Experimental results

Task: give the experimental result for Eu2SiO4 (orthorhombic, 0 K).
Answer: saturation moment per atom 1.86 μB

Q: What saturation moment per atom has been measured for Pd0.9571Ni0.0429?
A: 0.1 μB.